Measured properties

Sc3Si5 (P6/mmm, AlB2 type, 298 K) was studied experimentally, and its formation enthalpy equals -569 kJ/mol.
Ba(ClO4)2 (298.15 K) was studied experimentally, and its formation enthalpy equals -800 kJ/mol.
As measured, Mg2Al4Si5O18 (cordierite, 298 K) is found to have a formation enthalpy of -9113.2 kJ/mol.
KCN (cubic, 298 K) was studied experimentally, and its formation enthalpy equals -113.4 kJ/mol.
CoSi (298 K) was studied experimentally, and its formation enthalpy equals -100.8 kJ/mol.
As measured, LaMg (ζ) is found to have a formation enthalpy of -18 kJ/mol.
As measured, MoO2 (298 K) is found to have a formation enthalpy of -588.7 kJ/mol.
Sb2O3 (cubic, 298 K) was studied experimentally, and its formation enthalpy equals -708.8 kJ/mol.
Na6U7O24 (powder, 298.15 K) was studied experimentally, and its formation enthalpy equals -10842 kJ/mol.
As measured, ZnO (P63mc, zincite, 298 K) is found to have a formation enthalpy of -348.28 kJ/mol.
As measured, CF0.237 (fluorine-intercalated graphite, 298 K) is found to have a formation enthalpy of -25.43 kJ/mol.
As measured, Ca3Fe2Si3O12 (andradite, 298 K) is found to have a formation enthalpy of -5769.1 kJ/mol.
Ca2Fe4Al2Si7O22(OH)2 (C2/m, Fe-hornblende, 298 K) was studied experimentally, and its formation enthalpy equals -11000 kJ/mol.
Ca(NO3)2(H2O)4 (II, 298 K) was studied experimentally, and its formation enthalpy equals -2131.2 kJ/mol.
As measured, Mo3Ge is found to have a formation enthalpy of -21 kJ/mol.
CoCl2 (CdCl2 type) was studied experimentally, and its formation enthalpy equals -325.5 kJ/mol.